Task: give the experimental result for SiC (ceramic, sintered substrate).
Answer: Young's modulus 407 GPa

Q: What Young's modulus has been measured for Al68.7Pd21.7Mn9.6 (icosahedral quasicrystal)?
A: 166 GPa.

Task: give the experimental result for SiO2 (FER zeolite, microporous zeolite).
Answer: Young's modulus 49.4 GPa

Task: give the experimental result for Si3N4 (α, whiskers, along whisker axis).
Answer: Young's modulus 385 GPa

Q: What Young's modulus has been measured for Al23O27N5 (ceramic, γ-AlON, spinel)?
A: 317 GPa.

Q: What Young's modulus has been measured for Tm?
A: 75.8 GPa.

Task: give the experimental result for Mg70Ni15Nd15 (amorphous).
Answer: Young's modulus 51 GPa

Task: give the experimental result for SiO2 (amorphous, 293 K).
Answer: Young's modulus 70 GPa

Task: give the experimental result for U (α).
Answer: Young's modulus 203 GPa

Q: What Young's modulus has been measured for Au (whisker, tensile along whisker axis)?
A: 76 GPa.

Q: What Young's modulus has been measured for BeO (ceramic, substrate ceramic)?
A: 314 GPa.

Task: give the experimental result for Nb0.75Zr0.25 (polycrystal, 0.25 mm wire, 300 K).
Answer: Young's modulus 84.8 GPa

Q: What Young's modulus has been measured for LaPO4 (P21/c, monazite)?
A: 133 GPa.

Task: give the experimental result for Nb (298 K).
Answer: Young's modulus 104 GPa

Q: What Young's modulus has been measured for Ti6.3Zr6.3Nb6.3Ta (polycrystal, as-cast, arc-melted)?
A: 75 GPa.

Q: What Young's modulus has been measured for Cu (polycrystal, annealed wire, anisotropic, along wire axis)?
A: 129.2 GPa.

Q: What Young's modulus has been measured for TiC (from single-crystal measurements)?
A: 500 GPa.

Task: give the experimental result for Cr0.67Al0.33N (Fm-3m, film, B1 NaCl type, sputtered 600 nm film on Si(100), nanocrystalline).
Answer: Young's modulus 233.5 GPa

Task: give the experimental result for Cu3Al (polycrystal, bcc, 873 K).
Answer: Young's modulus 81.4 GPa

Q: What Young's modulus has been measured for NaAlSi3O8 (P-1, polycrystal, albite, quasi-isotropic average)?
A: 70 GPa.

Task: give the experimental result for Ti (α, 298 K).
Answer: Young's modulus 112.29 GPa

Q: What Young's modulus has been measured for ZnAl2O4 (ceramic)?
A: 230 GPa.

Task: give the experimental result for Pu.
Answer: Young's modulus 96.1 GPa

Q: What Young's modulus has been measured for Al2O3 (ceramic, 99% Al2O3)?
A: 345 GPa.

Task: give the experimental result for Mg (hcp).
Answer: Young's modulus 44.8 GPa

Q: What Young's modulus has been measured for Pd0.795Rh0.205 (298 K)?
A: 172.6 GPa.

Task: give the experimental result for Mo (polycrystal, annealed, commercial purity).
Answer: Young's modulus 344.74 GPa

Q: What Young's modulus has been measured for Cu0.706Zn0.294 (polycrystal, 70 Cu, 30 Zn by weight, grain size 0.070 mm)?
A: 110 GPa.

Q: What Young's modulus has been measured for C (amorphous, film, diamond-like carbon, filtered arc, 85% sp3)?
A: 400 GPa.

Task: give the experimental result for Hf0.25Zr0.75NiSn0.99Sb0.01 (polycrystal, half-Heusler).
Answer: Young's modulus 186.5 GPa

Q: What Young's modulus has been measured for MoBe12 (ceramic, 1783 K)?
A: 6.89 GPa.

Q: What Young's modulus has been measured for Cr2AlC (polycrystal, dense hot-pressed sample, 298 K)?
A: 282 GPa.